Reported measurements

Measurements on InSb (for Cd) yield an activation energy of diffusion of 1.1 eV.
Measurements on GdBaCo2O5 (double perovskite, chemical diffusion, bulk, for O) yield an activation energy of diffusion of 0.86 eV.
By experiment, one obtains for GaAs (diffusion from gallium sulfide source, for S) an activation energy of diffusion of 3 eV.
Measurements on InP (interstitial, for Cu) yield an activation energy of diffusion of 0.69 eV.
By experiment, one obtains for TiC0.67 (below anomalous change at 2080 C, for C, 2018 to 2353 K) an activation energy of diffusion of 2.2 eV.
Measurements on Ni (through the grains (volume diffusion), for Sn) yield an activation energy of diffusion of 2.5 eV.
By experiment, one obtains for Al (for Si) an activation energy of diffusion of 1.3 eV.
Measurements on CdS (S-rich crystals, at constant S2 pressure, for S, 973 to 1173 K) yield an activation energy of diffusion of 2.1 eV.
Measurements on SiC (P63mc, film, 4H, CVD-grown epitaxial layer, joint fit to C and Si data, for C, 1973 to 2473 K) yield an activation energy of diffusion of 7.6 eV.
By experiment, one obtains for GaAs (low zinc concentration, for Zn) an activation energy of diffusion of 3 eV.
Measurements on Pb (for Pb, 479 to 595 K) yield an activation energy of diffusion of 1.1 eV.
By experiment, one obtains for W (Im-3m, bcc, single-mechanism analysis, for W, 1700 to 3400 K) an activation energy of diffusion of 5.8 eV.
Measurements on PbSe (1e+18 carriers per cm³, for Ag) yield an activation energy of diffusion of 0.35 eV.
By experiment, one obtains for SiC (P63mc, 4H, intrinsic, for C, 2373 to 2623 K) an activation energy of diffusion of 8.5 eV.
Measurements on Si (neutral divacancy, n-type, for divacancy) yield an activation energy of diffusion of 1.3 eV.
By experiment, one obtains for Si (below 200 C, for Fe) an activation energy of diffusion of 0.84 eV.
By experiment, one obtains for Ge (for In, 827 to 1192 K) an activation energy of diffusion of 3.7 eV.
Measurements on Ge (Fd-3m, diamond, intrinsic, for Ge, 1039 to 1201 K) yield an activation energy of diffusion of 3 eV.
Measurements on CaF2 (for F, 633 to 943 K) yield an activation energy of diffusion of 0.91 eV.
Measurements on Cu3Au (for Au) yield an activation energy of diffusion of 1.7 eV.
By experiment, one obtains for Co (for Co, 1273 to 1573 K) an activation energy of diffusion of 2.7 eV.
By experiment, one obtains for V (for D) an activation energy of diffusion of 0.073 eV.
By experiment, one obtains for NiAl (β, for Ni, 1273 to 1623 K) an activation energy of diffusion of 3.2 eV.
By experiment, one obtains for SmH2.12 (for H) an activation energy of diffusion of 0.38 eV.